Experimental results

LiTaO3 (trigonal) | measured | elastic constant C13 81.2 GPa
NiSO4(H2O)7 (orthorhombic, 298 K) | measured | elastic constant C13 20.1 GPa
Al2O3 (corundum, 293 K) | measured | elastic constant C13 111 GPa
LiTaO3 (constant electric field, 298 K) | measured | elastic constant C13 74 GPa
ZnO | measured | elastic constant C13 105.1 GPa
KNO3 (293 K) | measured | elastic constant C13 11.6 GPa
Sb (298 K) | measured | elastic constant C13 26.4 GPa
Li2GeO3 (293 K) | measured | elastic constant C13 42 GPa
CdS (P63mc, wurtzite, 300 K) | measured | elastic constant C13 51 GPa
Si3N4 (P63/m, β, gas-pressure sintered polycrystal, single-crystal constants derived from X-ray elastic constants via Kröner model) | measured | elastic constant C13 138 GPa
Gd (hexagonal, 298 K) | measured | elastic constant C13 21.32 GPa
KH2PO4 (293 K) | measured | elastic constant C13 12.9 GPa
Cd (P63/mmc, hcp, 298 K) | measured | elastic constant C13 40.1 GPa
LiNbO3 (R3c) | measured | elastic constant C13 75.2 GPa
Si3N4 (β) | measured | elastic constant C13 127 GPa
TiB2 | measured | elastic constant C13 93 GPa
Ba2NaNb5O15 (orthorhombic) | measured | elastic constant C13 50 GPa
Lu (P63/mmc, hcp, adiabatic, 300 K) | measured | elastic constant C13 28 GPa
Ru (P63/mmc, hcp, 173 K) | measured | elastic constant C13 167.9 GPa
KH2AsO4 (tetragonal) | measured | elastic constant C13 13.6 GPa
TiO2 (P42/mnm, rutile, 293 K) | measured | elastic constant C13 149 GPa
Co (P63/mmc, hcp, 73 K) | measured | elastic constant C13 103 GPa
Mg2GeO4 (olivine, 298 K) | measured | elastic constant C13 65 GPa
La3Ga5SiO14 (langasite, 298 K) | measured | elastic constant C13 101.5 GPa